Laboratory data

GaGd (CrB type) | measured | unit cell a = 4.343 Å, b = 11.017 Å, c = 4.114 Å
Nd3Ru4Al12 (P63/mmc, Gd3Ru4Al12 type) | measured | unit cell a = 8.849 Å, c = 9.611 Å
Pr(BrO3)3(H2O)9 (P63/mmc) | measured | unit cell a = 11.84 Å, c = 6.801 Å
DyCrO4 (I41/amd, powder, zircon type) | measured | unit cell a = 7.136 Å, c = 6.267 Å